By experiment, one obtains for Sm0.3Lu0.3Y1.48Ca0.92Ge0.92Fe4.08O12 (Ia-3d, film, garnet, 4piMs of bubble material) a saturation magnetisation of 0.032 T.
Measurements on BaFe12O19 (ceramic, randomly oriented grains, 0% goethite precursor) yield a saturation magnetisation of 0.38 T.
Measurements on Y2.31Eu0.65Tb0.04Ga1.15Fe3.85O12 (film, nominal composition, epitaxial garnet film) yield a saturation magnetisation of 0.018 T.
By experiment, one obtains for Fe0.832Al0.168 (polycrystal, saturation induction Bs, slowly cooled from 750 C, 298 K) a saturation magnetisation of 1.7 T.
By experiment, one obtains for MgO (film, 90 nm thick, inkjet printed, undoped, 298 K) a saturation magnetisation of 0.001 T.
Measurements on MnFe2O4 (Fd-3m, spinel, 300 K) yield a saturation magnetisation of 0.52 T.
Measurements on TiO2 (film, approximate, defect-induced, 220 nm film on LaAlO3, field in plane, 300 K) yield a saturation magnetisation of 0.025 T.
By experiment, one obtains for Mn1.6Fe1.4O4 (88 K) a saturation magnetisation of 0.45 T.
By experiment, one obtains for CeFe11Ti (tetragonal) a saturation magnetisation of 1.2 T.
Measurements on Fe0.65Co0.35 (approximate, composition nominal 35% Co, 298 K) yield a saturation magnetisation of 2.5 T.
Measurements on Y2Fe17 (spontaneous magnetic polarisation Js, 298 K) yield a saturation magnetisation of 0.6 T.
Measurements on Ni49.3Mn29.9Ga20.8 (NM martensite) yield a saturation magnetisation of 0.52 T.
Measurements on Sm3Fe5O12 (Ia-3d, garnet, 298 K) yield a saturation magnetisation of 0.17 T.
By experiment, one obtains for Ni0.45Zn0.45Fe2.1O4 (Fd-3m, ceramic, spinel, at 10 kOe, 2.24% porosity) a saturation magnetisation of 0.52 T.
Measurements on CuFe2O4 (298 K) yield a saturation magnetisation of 0.21 T.
By experiment, one obtains for HoFeO3 (orthoferrite, weak net moment of canted antiferromagnet) a saturation magnetisation of 0.0092 T.